Laboratory data

- As2O5 (amorphous): density (measured) 4.09 g/cm³